[lab-measured] Be3Al2Si6O18 (at 589 nm, beryl, hydrothermal synthetic emerald, Cr-doped, along c): refractive index = 1.568
[lab-measured] CoAl2O4 (Fd-3m, at 589 nm, spinel): refractive index = 1.74
[lab-measured] CuSO4 (at 589 nm, chalcocyanite, least principal value): refractive index = 1.724
[lab-measured] Ca3(PO4)2 (R-3c, at 589 nm, trigonal, along c): refractive index = 1.626
[lab-measured] Ge (at 2480 nm, bulk sample): refractive index = 4.08
[lab-measured] Ca2PO4Cl (at 589 nm, greatest principal value): refractive index = 1.67
[lab-measured] Al2(SO4)3(H2O)18 (at 589 nm, alunogen, middle principal value): refractive index = 1.478
[lab-measured] NaHF2 (at 589 nm, middle principal value): refractive index = 1.26
[lab-measured] Na2Si2O5 (at 589 nm, middle principal value): refractive index = 1.51
[lab-measured] Ca3Si2O7 (at 589 nm, greatest principal value): refractive index = 1.65
[lab-measured] Cu0.24Ni0.76 (at 589.3 nm, composition converted from 75 vol% Ni): refractive index = 2.01
[lab-measured] S (at 589 nm, orthorhombic sulphur, mean of the principal indices): refractive index = 2.077
[lab-measured] Na6Ca(CO3)(AlSiO4)6(H2O)2 (at 589 nm, cancrinite): refractive index = 1.52
[lab-measured] Al2SiO5 (at 589 nm, kyanite, single mean value for anisotropic crystal): refractive index = 1.72
[lab-measured] Ca2(HSiO4)(OH) (at 589 nm, α-dicalcium silicate hydrate, orthorhombic, least principal value): refractive index = 1.614
[lab-measured] GaP (F-43m, at 4000 nm, zincblende): refractive index = 3.0137
[lab-measured] YAlO3 (at 1080 nm, Nd-doped laser crystal): refractive index = 1.9
[lab-measured] PbFe2(AsO4)2(OH)2 (at 589 nm, carminite, natural mineral, Mapimi, least principal value): refractive index = 2.07
[lab-measured] SrF2 (at 587 nm): refractive index = 1.43
[lab-measured] Be3Al2Si6O18 (at 589 nm, beryl, emerald and aquamarine): refractive index = 1.58
[lab-measured] MnCl2(H2O)2 (C2/m, at 589 nm, least principal value): refractive index = 1.583
[lab-measured] SiO2 (at 589 nm, keatite, mean refractive index): refractive index = 1.52
[lab-measured] TiO2 (at 589 nm, brookite, greatest principal value): refractive index = 2.705
[lab-measured] Mn9(SiO4)4(OH)2 (at 589 nm, jerrygibbsite, natural, about 13% of Mn replaced by Zn, Mg, Ca, Fe, middle principal value): refractive index = 1.783
[lab-measured] AlO(OH) (at 589 nm, diaspore, natural, about 1.6% SiO2 and 1.4% Fe2O3, least principal value): refractive index = 1.708
[lab-measured] SiO2 (amorphous, film, ion-beam sputtered): refractive index = 1.5
[lab-measured] Al (at 484 nm, 298 K): refractive index = 0.826
[lab-measured] Na2MgAlF7 (at 589 nm, weberite, greatest principal value): refractive index = 1.35
[lab-measured] Na7(AsO4)2F(H2O)19 (at 671 nm): refractive index = 1.4657
[lab-measured] TeO2 (at 1000 nm, tetragonal, in the basal plane): refractive index = 2.208
[lab-measured] K2Mn2(SO4)3 (at 589 nm, manganolangbeinite): refractive index = 1.576
[lab-measured] Na2SO4 (at 589 nm, thenardite, least principal value): refractive index = 1.4669